Values from experiment

[measured] RbI: pressure derivative of the bulk modulus = 5.6
[measured] CeAl2 (Fd-3m, powder, C15 Laves, methanol-ethanol medium, 298 K): pressure derivative of the bulk modulus = 3